NbMg₂ has no band gap: it is a metal.

Consider niobium(IV) oxide, which has a band gap of 0.88 eV.

For NbNi₂Al, the band gap is zero.

NbPS is a metal (E_g = 0 eV).